Laboratory data

## CdSe (P63mc, wurtzite)
Measured results
elastic constant C11: 74 GPa

## NH4H2PO4 (tetragonal, 293 K)
Measured results
elastic constant C11: 68.9 GPa

## Fe (α, 298 K)
Measured results
elastic constant C11: 226 GPa

## LiI (Fm-3m, rock salt)
Measured results
elastic constant C11: 28.5 GPa

## Fe (adiabatic, 298 K)
Measured results
elastic constant C11: 233 GPa

## AlN (P63mc, film, wurtzite, c-axis oriented, dc magnetron sputtered on Si3N4/Si(100))
Measured results
elastic constant C11: 360 GPa

## FeSiO3 (ferrosilite, orthorhombic pyroxene, 298 K)
Measured results
elastic constant C11: 198 GPa

## Au (296.5 K)
Measured results
elastic constant C11: 192.44 GPa

## CdTe (cubic, 300 K)
Measured results
elastic constant C11: 53.3 GPa

## CdTe (293 K)
Measured results
elastic constant C11: 53.3 GPa

## TiO2 (P42/mnm, rutile)
Measured results
elastic constant C11: 270 GPa

## GaN (P63mc, film, wurtzite, on sapphire)
Measured results
elastic constant C11: 365 GPa

## MgO (periclase, 873 K)
Measured results
elastic constant C11: 253 GPa

## Sn3Ce
Measured results
elastic constant C11: 81 GPa

## ZnS (cubic)
Measured results
elastic constant C11: 107 GPa

## Y (P63/mmc, hcp, adiabatic, 300 K)
Measured results
elastic constant C11: 77.9 GPa

## Ba2NaNb5O15 (orthorhombic)
Measured results
elastic constant C11: 239 GPa

## Te
Measured results
elastic constant C11: 33 GPa

## TaC0.90 (298 K)
Measured results
elastic constant C11: 505 GPa

## CaF2 (fluorite)
Measured results
elastic constant C11: 163.8 GPa

## SiC (P63mc, 6H)
Measured results
elastic constant C11: 502 GPa

## Li2B4O7 (298 K)
Measured results
elastic constant C11: 127.6 GPa

## Nb (cubic, 300 K)
Measured results
elastic constant C11: 246.5 GPa

## Kr (Fm-3m, fcc, 10 K)
Measured results
elastic constant C11: 5.14 GPa

## Sr0.5Ba0.5Nb2O6 (tetragonal (4mm))
Measured results
elastic constant C11: 210.1 GPa

## Cu0.72Zn0.28 (α)
Measured results
elastic constant C11: 147 GPa

## Na2Al2Si3O10(H2O)2 (natrolite, 298 K)
Measured results
elastic constant C11: 72.2 GPa

## Mg2SiO4 (forsterite (olivine), 298 K)
Measured results
elastic constant C11: 328 GPa

## SiO2 (α-quartz, isothermal, constant electric field, 298 K)
Measured results
elastic constant C11: 86.48 GPa

## In (bct, 77 K)
Measured results
elastic constant C11: 52.6 GPa

## MgSiO3 (enstatite, orthorhombic, adiabatic, 298 K)
Measured results
elastic constant C11: 225 GPa

## H2O (ice, 250 K)
Measured results
elastic constant C11: 13.25 GPa